Values from experiment

[experimental] Pb0.8Sn0.2Te (p-type, electrolyte contact, near-surface region, capacitance-voltage extrapolation, 300 K): band gap = 0.21 eV
[experimental] GaN (approximate): band gap = 3.44 eV
[experimental] GaAs: band gap = 1.46 eV
[experimental] GaP (indirect, green LED material, 298 K): band gap = 2.26 eV
[experimental] SnTe (Fm-3m, NaCl type): band gap = 0.2 eV
[experimental] K2Sn2S8 (monoclinic): band gap = 2.16 eV
[experimental] ZnS (F-43m, 3C, gap at Gamma, 2 K): band gap = 3.85 eV
[experimental] BN (hexagonal, approximate value): band gap = 6.5 eV
[experimental] Sr2CdGe2OS6 (tetragonal): band gap = 2.95 eV
[experimental] CdTe (F-43m, zincblende, direct, 298 K): band gap = 1.49 eV
[experimental] Ta2O5 (film, XPS energy loss): band gap = 4.65 eV
[experimental] P (monolayer, black phosphorus, direct): band gap = 2.0 eV